{"formula": "Bi0.96Pb0.04CuSe0.9Te0.1O (polycrystal, sample density 8.16 g/cm3, 300 K)", "source": "experimental", "longitudinal speed of sound [m/s]": 3437}
{"formula": "W (Im-3m, bcc)", "source": "experimental", "longitudinal speed of sound [m/s]": 5320}
{"formula": "Al70.4Pd21.2Mn8.4 (icosahedral quasicrystal)", "source": "experimental", "longitudinal speed of sound [m/s]": 6195}
{"formula": "ZnO (along c)", "source": "experimental", "longitudinal speed of sound [m/s]": 6300}
{"formula": "Al (mean value)", "source": "experimental", "longitudinal speed of sound [m/s]": 6300}
{"formula": "H2O (ice, typical value)", "source": "experimental", "longitudinal speed of sound [m/s]": 4000}
{"formula": "PbSe (Fm-3m, rock salt, along [100], 300 K)", "source": "experimental", "longitudinal speed of sound [m/s]": 3860}
{"formula": "SnTe (Fm-3m, rock salt, along [110], 300 K)", "source": "experimental", "longitudinal speed of sound [m/s]": 3012}
{"formula": "Cr (323 K)", "source": "experimental", "longitudinal speed of sound [m/s]": 6850}
{"formula": "ZnO (ceramic, microwave sintered, extrapolated to zero porosity)", "source": "experimental", "longitudinal speed of sound [m/s]": 5884}
{"formula": "Tl (P63/mmc, hcp)", "source": "experimental", "longitudinal speed of sound [m/s]": 1630}
{"formula": "Ca (Fm-3m, fcc (A1), 348 K)", "source": "experimental", "longitudinal speed of sound [m/s]": 4180}
{"formula": "Ta (293 K)", "source": "experimental", "longitudinal speed of sound [m/s]": 4159}
{"formula": "PbTe (Fm-3m, rock salt, along [111], 300 K)", "source": "experimental", "longitudinal speed of sound [m/s]": 2676}
{"formula": "Bi", "source": "experimental", "longitudinal speed of sound [m/s]": 2186}
{"formula": "Sm0.58Y0.42S (Fm-3m, polycrystal, NaCl type)", "source": "experimental", "longitudinal speed of sound [m/s]": 3994}
{"formula": "MgAl2O4 (along [111])", "source": "experimental", "longitudinal speed of sound [m/s]": 10600}
{"formula": "LiTaO3 (along a)", "source": "experimental", "longitudinal speed of sound [m/s]": 5630}
{"formula": "Al68.7Pd21.7Mn9.6 (icosahedral quasicrystal)", "source": "experimental", "longitudinal speed of sound [m/s]": 6512}
{"formula": "Ba (Im-3m, bcc, 293 K)", "source": "experimental", "longitudinal speed of sound [m/s]": 2080}
{"formula": "TiSe2 (P-3m1, trigonal, hexagonal reciprocal-space direction, along [100])", "source": "experimental", "longitudinal speed of sound [m/s]": 4870}
{"formula": "Ni (polycrystal, fcc)", "source": "experimental", "longitudinal speed of sound [m/s]": 5777}
{"formula": "PbTe (Fm-3m, rock salt, along [100], 300 K)", "source": "experimental", "longitudinal speed of sound [m/s]": 3620}
{"formula": "Y", "source": "experimental", "longitudinal speed of sound [m/s]": 4280}
{"formula": "AlN", "source": "experimental", "longitudinal speed of sound [m/s]": 10800}
{"formula": "Zn4Si2O7(OH)2(H2O) (hemimorphite, near b-c plane; along = direction cosines, along [-0.013,0.250,0.968], 298 K)", "source": "experimental", "longitudinal speed of sound [m/s]": 5774}
{"formula": "LiNbO3 (along 36° rotated Y)", "source": "experimental", "longitudinal speed of sound [m/s]": 7300}
{"formula": "TiSe2 (P-3m1, along [100])", "source": "experimental", "longitudinal speed of sound [m/s]": 4870}
{"formula": "TiS2 (in the basal plane)", "source": "experimental", "longitudinal speed of sound [m/s]": 5284}
{"formula": "W (Im-3m, polycrystal, bcc)", "source": "experimental", "longitudinal speed of sound [m/s]": 5208}
{"formula": "AlN (thickness extensional mode)", "source": "experimental", "longitudinal speed of sound [m/s]": 10400}
{"formula": "PbTe (Fm-3m, rock salt, along [100], 300 K)", "source": "experimental", "longitudinal speed of sound [m/s]": 3590}